In the laboratory, Na2CO3(H2O)10 (298 K) shows a standard entropy of 542.2 J/(mol K). According to lab measurements, KAl3Si3O10(OH)2 (muscovite, 298 K) has a standard entropy of 306.3 J/(mol K). According to lab measurements, Ni(OH)2 (298 K) has a standard entropy of 79.5 J/(mol K). According to lab measurements, P (α, 298 K) has a standard entropy of 41.09 J/(mol K). According to lab measurements, CuCl2 (298 K) has a standard entropy of 108.07 J/(mol K). In the laboratory, K2HPO4 (298 K) shows a standard entropy of 179.08 J/(mol K). In the laboratory, RbCl (Fm-3m, B1, 298.15 K) shows a standard entropy of 95.9 J/(mol K). In the laboratory, Na2S shows a standard entropy of 96 J/(mol K). According to lab measurements, LiH (cubic, 298 K) has a standard entropy of 20.6 J/(mol K). According to lab measurements, BaO (Fm-3m, NaCl type, 298 K) has a standard entropy of 70.3 J/(mol K). According to lab measurements, CuCl2 (monoclinic) has a standard entropy of 108 J/(mol K). According to lab measurements, Re (P63/mmc, hexagonal close-packed, 298 K) has a standard entropy of 37.2 J/(mol K).